Values from experiment

Q: What shear modulus has been measured for CaO (cubic)?
A: 81.2 GPa.

Q: What shear modulus has been measured for SrSO4 (Pnma, celestine)?
A: 21.4 GPa.

Q: What shear modulus has been measured for Pb (approximate)?
A: 6.5 GPa.

Q: What shear modulus has been measured for Lu (polycrystal, 300 K)?
A: 25.5 GPa.

Task: give the experimental result for Mg1.82Fe0.18SiO4 (wadsleyite (β)).
Answer: shear modulus 105.43 GPa

Q: What shear modulus has been measured for BP (F-43m)?
A: 136 GPa.

Task: give the experimental result for Pt0.697Ir0.303 (1373 K).
Answer: shear modulus 72.5 GPa

Task: give the experimental result for ZrC (298 K).
Answer: shear modulus 173 GPa

Task: give the experimental result for Mg2SiO4 (Imma, polycrystal, wadsleyite, anhydrous).
Answer: shear modulus 113.9 GPa

Q: What shear modulus has been measured for Mg (P63/mmc, polycrystal, hcp)?
A: 16.48 GPa.

Task: give the experimental result for FeO (cubic, isotropic average, zero-pressure intercept of linear fit below 4.7 GPa).
Answer: shear modulus 46.8 GPa

Q: What shear modulus has been measured for Al (polycrystal, average value)?
A: 24 GPa.

Task: give the experimental result for Y (polycrystal, 298 K).
Answer: shear modulus 26.2 GPa

Q: What shear modulus has been measured for Cu (polycrystal, coarse-grained, 298 K)?
A: 48.5 GPa.

Q: What shear modulus has been measured for KCl0.832Br0.168 (Fm-3m, rock salt, Hill average from single-crystal constants, 298 K)?
A: 9.11 GPa.

Q: What shear modulus has been measured for SnSe (from measured sound speeds, along b, 300 K)?
A: 9.6 GPa.

Q: What shear modulus has been measured for Cd?
A: 23 GPa.

Q: What shear modulus has been measured for Cu (291 K)?
A: 44.1 GPa.

Task: give the experimental result for Se (amorphous, derived from measured elastic constants).
Answer: shear modulus 3.69 GPa

Task: give the experimental result for Bi.
Answer: shear modulus 12 GPa

Task: give the experimental result for CaAl2Si2O8 (anorthite, isotropic average, 298 K).
Answer: shear modulus 39.9 GPa

Q: What shear modulus has been measured for Fe (α, minimum over crystal directions)?
A: 60 GPa.

Task: give the experimental result for TiC (Fm-3m, NaCl type).
Answer: shear modulus 210 GPa

Task: give the experimental result for Nb.
Answer: shear modulus 37.7 GPa